Laboratory data

formula, source, diffusion prefactor D0 [cm²/s]
Si (for Au), experimental, 0.0027
"Cr0.026Zr0.974 (polycrystal, β, for Cr, 1233 to 1373 K)", experimental, 0.19
"Co0.8Mn0.2 (interdiffusion, for Co-Mn, 1133 to 1423 K)", experimental, 0.7
"Ag0.991Sb0.009 (tracer diffusion in homogeneous alloy; percentages taken as atomic, for Ag, 842 to 1163 K)", experimental, 0.3
"Mg (P63/mmc, hcp, for Mg, in the basal plane, 773 to 903 K)", experimental, 1.8
"Ti (polycrystal, beta, for U, 1173 to 1673 K)", experimental, 0.00051
"Au (Fm-3m, fcc, for Au)", experimental, 0.12
"U (Im-3m, γ, for Nb, 1053 to 1353 K)", experimental, 0.049
"Na (polycrystal, for Au, 274 to 350 K)", experimental, 0.00033
"Co0.76Ti0.24 (polycrystal, Co3Ti, for Co, 1074 to 1323 K)", experimental, 0.0037
Al (for Al), experimental, 0.18
"CdS (for Zn, 993 to 1273 K)", experimental, 1.3e-09
"Fe (Im-3m, α (bcc), for Ni, 973 to 1173 K)", experimental, 9.7
"TiN (for N, 1273 to 1723 K)", experimental, 0.0054
"Ni (chemical diffusion, 0-16.5 at% V, for V, 1373 to 1573 K)", experimental, 0.29
"ZnSe (for Li, 1223 to 1253 K)", experimental, 2.66e-06
"C (P63/mmc, graphite, pyrolytic graphite, near theoretical density, for U, along c)", experimental, 385
"Ni75.9Al24.1 (Pm-3m, L1_2, for Ga)", experimental, 780
"TiC0.970 (for C, 2273 to 2373 K)", experimental, 220
"TiH0.9 (γ, for H, 297 to 339 K)", experimental, 3.6e-07
"Cu0.972Al0.028 (polycrystal, for Cu, 1073 to 1313 K)", experimental, 0.46
"Nb0.8U0.2 (polycrystal, for U, 1823 to 2073 K)", experimental, 0.00063
"Al (film, for Si, 618 to 904 K)", experimental, 0.35
"Zr0.9742Ta0.0258 (for Zr, 1173 to 1473 K)", experimental, 6e-05